{"formula": "ZnO (film, N-doped, O-polar, grown at 300 C, ideality factor 3.5, with Au)", "source": "measured", "Schottky barrier for electrons [eV]": 0.37}
{"formula": "SiO2 (amorphous, film, with Al, 298 K)", "source": "measured", "Schottky barrier for electrons [eV]": 3.19}
{"formula": "Si (n-type Si, with Ir2Si3)", "source": "measured", "Schottky barrier for electrons [eV]": 0.85}
{"formula": "Si (with Cu, 300 K)", "source": "measured", "Schottky barrier for electrons [eV]": 0.58}
{"formula": "GaAs (n-type, NH4OH:H2O2:H2O etched (residual oxide 8-10 A), contact annealed at 350 C, with Ti)", "source": "measured", "Schottky barrier for electrons [eV]": 0.82}
{"formula": "GaAs ((100) face, MBE (4x6) or c(8x2) surface, with Al)", "source": "measured", "Schottky barrier for electrons [eV]": 0.72}
{"formula": "GaAs (ion-implanted layer, annealed 430 C 10 min, ideality factor 1.37, with Ti)", "source": "measured", "Schottky barrier for electrons [eV]": 0.67}
{"formula": "CdTe (n-type, highest reported value, with Au, 300 K)", "source": "measured", "Schottky barrier for electrons [eV]": 0.86}
{"formula": "Si (n-type Si, contact is silicide formed by reaction of the metal, with Ir)", "source": "measured", "Schottky barrier for electrons [eV]": 0.93}
{"formula": "GaAs (n-type; average where reported values spread, with Sn, 300 K)", "source": "measured", "Schottky barrier for electrons [eV]": 0.82}
{"formula": "Si ((111) face, Pb on Si(111) (root3 x root3)R30 surface, with Pb)", "source": "measured", "Schottky barrier for electrons [eV]": 0.93}
{"formula": "Ge (cleaved surface, few samples, with Al)", "source": "measured", "Schottky barrier for electrons [eV]": 0.48}